Al | experimental | heat capacity 24 J/(mol K)
Th (Fm-3m, α (fcc), 298 K) | experimental | heat capacity 27 J/(mol K)
Tl (mean over the range, 273 to 373 K) | experimental | heat capacity 26 J/(mol K)
SiO2 (amorphous, vitreous silica, SRM 739, 293 K) | experimental | heat capacity 44 J/(mol K)
Al (298.15 K) | experimental | heat capacity 24 J/(mol K)
Mn (cubic, 293 K) | experimental | heat capacity 26 J/(mol K)
Sr | experimental | heat capacity 25 J/(mol K)
Sb (mean over the temperature range, 290 to 365 K) | experimental | heat capacity 26 J/(mol K)
Al (99.5% pure, 300 K) | experimental | heat capacity 24 J/(mol K)
Na3VO4 (298 K) | experimental | heat capacity 172 J/(mol K)
Al2O3 (sample density 3890 kg/m3, 300 K) | experimental | heat capacity 80 J/(mol K)
CaHPO4 (monetite, 298 K) | experimental | heat capacity 110 J/(mol K)
Ta (300 K) | experimental | heat capacity 25 J/(mol K)
Fe (α, 298.15 K) | experimental | heat capacity 25 J/(mol K)
MnSi (P213, B20, 298.15 K) | experimental | heat capacity 46 J/(mol K)
SiC (corrected for SiO2 impurity, 294.6 K) | experimental | heat capacity 26 J/(mol K)
Ce (Fm-3m, fcc, 293 K) | experimental | heat capacity 26 J/(mol K)
Pb (298 K) | experimental | heat capacity 27 J/(mol K)
LiF (300 K) | experimental | heat capacity 42 J/(mol K)
PbI2 | experimental | heat capacity 82 J/(mol K)
PbCl2 (298 K) | experimental | heat capacity 78 J/(mol K)
SiO2 (amorphous, vitreous silica, 293 K) | experimental | heat capacity 44 J/(mol K)
MgSiO3 (300 K) | experimental | heat capacity 82 J/(mol K)
Mg3Si2O5(OH)4 (chrysotile, antigorite, 298 K) | experimental | heat capacity 274 J/(mol K)
BaSO4 (barite, 298 K) | experimental | heat capacity 102 J/(mol K)
MoO2 (300 K) | experimental | heat capacity 57 J/(mol K)
CuO (C2/c, 298 K) | experimental | heat capacity 42 J/(mol K)
W (polycrystal, 99.95% purity) | experimental | heat capacity 26 J/(mol K)
FeS2 (Pnnm, marcasite) | experimental | heat capacity 62 J/(mol K)
MgO (Fm-3m, periclase, 298 K) | experimental | heat capacity 37 J/(mol K)
HfN (298.15 K) | experimental | heat capacity 39 J/(mol K)
FeCl3 (298 K) | experimental | heat capacity 95 J/(mol K)